Laboratory data

According to lab measurements, Ni3Mn (Pm-3m, Cu3Au type, long-range order parameter 0.74, for Ni, 0 K) has an ordered moment of 0.47 μB.
According to lab measurements, PrCo4B (P6/mmm, 2c site, for Co, 2 K) has an ordered moment of 1.5 μB.
According to lab measurements, U3Sb4 (I-43d, Th3P4 type, U5-6 sites, net moment along [001], for U) has an ordered moment of 2.36 μB.
According to lab measurements, Fe3Ga (site D, for Fe, 298 K) has an ordered moment of 2.18 μB.